Experimental results

Al0.48In0.52As (n-type, with Au) | lab-measured | Schottky barrier for electrons 0.699 eV
CdS (typical value, with Cu) | lab-measured | Schottky barrier for electrons 0.5 eV
GaN (with Ag) | lab-measured | Schottky barrier for electrons 0.82 eV
GaAs ((100) face, arsenic-rich surface, approximate value, with Ag) | lab-measured | Schottky barrier for electrons 0.6 eV
Si (n-type, PtSi formed by annealing at 300 C or higher, with PtSi, 298 K) | lab-measured | Schottky barrier for electrons 0.85 eV
CdTe (n-type; average where reported values spread, with Au, 300 K) | lab-measured | Schottky barrier for electrons 0.86 eV
SiC (n-type, highest reported value, with Ti, 300 K) | lab-measured | Schottky barrier for electrons 1.1 eV
ZnO ((000-1) face, O-polar, ideality factor 1.2, with Pt) | lab-measured | Schottky barrier for electrons 0.68 eV
GaAs (film, 1e+16 carriers per cm³, MOCVD-grown GaAs, metal deposited in UHV, with In) | lab-measured | Schottky barrier for electrons 0.67 eV
Si (n-type, ND = 8e18 cm-3, with Au, 77 K) | lab-measured | Schottky barrier for electrons 0.79 eV
SiC (P63mc, film, 4H, Si face, n-type epilayer, with Ti) | lab-measured | Schottky barrier for electrons 1.09 eV
GaAs (6e+15 carriers per cm³, n-type, Richardson constant 8.2 A/cm2/K2, with Pt, 460 K) | lab-measured | Schottky barrier for electrons 0.9 eV
C (film, diamond, P-doped n-type epitaxial layer, with Ni, 573 K) | lab-measured | Schottky barrier for electrons 4.3 eV
Si ((111) face, n-type Si, type B epitaxial silicide, with CoSi2) | lab-measured | Schottky barrier for electrons 0.69 eV
CdS (typical value, with Au) | lab-measured | Schottky barrier for electrons 0.8 eV
Si (n-type; average where reported values spread, with Pt, 300 K) | lab-measured | Schottky barrier for electrons 0.9 eV
Si (n-type, with PtSi) | lab-measured | Schottky barrier for electrons 0.87 eV
GaAs ((100) face, flat-band barrier height, unmodified contact without interlayer, with Ag, 298 K) | lab-measured | Schottky barrier for electrons 0.96 eV
SiC (P63mc, (0001) face, 4H, n-type, as-deposited contact, with Pd) | lab-measured | Schottky barrier for electrons 1.18 eV
In0.52Al0.48As (unintentionally doped, with Pt) | lab-measured | Schottky barrier for electrons 0.623 eV
Si ((111) face, n-type, annealed 400-500 C, confirmed by photoemission, with Al) | lab-measured | Schottky barrier for electrons 0.69 eV
Si (n-type; contact is a silicide of the listed metal, with Gd) | lab-measured | Schottky barrier for electrons 0.37 eV
GaAs (n-type, cleaned in sealed N2 ambient, essentially oxide-free, with Ni) | lab-measured | Schottky barrier for electrons 0.57 eV
CdS (vacuum cleaved, with Au, 300 K) | lab-measured | Schottky barrier for electrons 0.78 eV